Experimental results

Experiment gives TbB12 (polycrystal, Curie-Weiss fit, 90 to 1200 K) a Curie-Weiss temperature of -41.4 K.
Experiments find that CsNiF3 (P63/mmc, hexagonal BaNiO3 type) has a Curie-Weiss temperature of 8 K.
Experiment gives PuAl2 (Fd-3m, cubic Laves phase (MgCu2 type)) a Curie-Weiss temperature of -150 K.
Experiment gives Co0.04Au0.96 a Curie-Weiss temperature of -24 K.
Experiment gives Ce2Si a Curie-Weiss temperature of -46 K.
Experiments find that CaFe4Sb12 (Im-3, filled skutterudite) has a Curie-Weiss temperature of 54 K.
Experiments find that NdNi0.67Si1.33 (P6/mmm, AlB2 type) has a Curie-Weiss temperature of 12 K.
Experiment gives Mn0.0296Cu0.9704 (slow-cooled solid solution) a Curie-Weiss temperature of 25.2 K.
Experiments find that DyPdSn (Pnma, TiNiSi type) has a Curie-Weiss temperature of -2 K.
Experiment gives Sc2FeRu3Rh2B2 (approximate) a Curie-Weiss temperature of -90 K.
Experiments find that Au0.95Co0.05 has a Curie-Weiss temperature of -49 K.
Experiments find that HoCoO3 (powder, fit above 650 K) has a Curie-Weiss temperature of -176 K.
Experiment gives ErAl3 a Curie-Weiss temperature of 6 K.
Experiment gives ZnCo2O4 (Fd-3m, spinel, weak paramagnetism, sample dependent) a Curie-Weiss temperature of -64 K.
Experiment gives CeSb (Fm-3m, NaCl type) a Curie-Weiss temperature of 5 K.
Experiments find that U3O8 has a Curie-Weiss temperature of -170 K.
Experiment gives CeIr2Si2 (I-CeIr2Si2) a Curie-Weiss temperature of -116 K.
Experiment gives Nd0.5Sr0.5MnO3 a Curie-Weiss temperature of 264.87 K.
Experiments find that DyCo2Ge2 (I4/mmm) has a Curie-Weiss temperature of -4.7 K.
Experiment gives CrClLaNb2O7 (polycrystal, fit above 175 K) a Curie-Weiss temperature of -61 K.
Experiment gives SmOs4Sb12 (filled skutterudite, Curie-Weiss fit with van Vleck term) a Curie-Weiss temperature of -0.99 K.
Experiment gives MnO (fit above 120 K) a Curie-Weiss temperature of -680 K.
Experiments find that Sr2Ir0.58Rh0.42O4 has a Curie-Weiss temperature of -72 K.
Experiments find that CaRuO3 (perovskite) has a Curie-Weiss temperature of -125 K.
Experiment gives RbMnF3 (Pm-3m, cubic perovskite) a Curie-Weiss temperature of -119 K.
Experiments find that Nd2RhSi3 (AlB2-derived hexagonal) has a Curie-Weiss temperature of 7 K.
Experiments find that Tb0.8Gd0.2Al2 has a Curie-Weiss temperature of 120 K.
Experiment gives HoCrO3 (Pnma, Cr sublattice) a Curie-Weiss temperature of -28 K.
Experiments find that Bi1.576Fe0.8070Nb1.370O7 (Fd-3m, pyrochlore, Curie-Weiss behaviour above 150 K) has a Curie-Weiss temperature of -164 K.
Experiment gives VBr2 (CdI2 type) a Curie-Weiss temperature of -335 K.
Experiments find that TmTe has a Curie-Weiss temperature of -1.5 K.
Experiments find that NdOs4As12 (Im-3, filled skutterudite, low-temperature Curie-Weiss range, approximate) has a Curie-Weiss temperature of 1.2 K.